Experimental results

[measured] Sb (rhombohedral): heat of fusion = 19.9 kJ/mol
[measured] Br2 (solid): heat of fusion = 10.56 kJ/mol
[measured] KOH: heat of fusion = 9.4 kJ/mol
[measured] C: heat of fusion = 117 kJ/mol
[measured] Na2S4: heat of fusion = 28.74 kJ/mol
[measured] LiBF4: heat of fusion = 14.5 kJ/mol
[measured] CaAl2Si2O8 (anorthite, 1830 K): heat of fusion = 133 kJ/mol
[measured] Li3AlF6: heat of fusion = 86.2 kJ/mol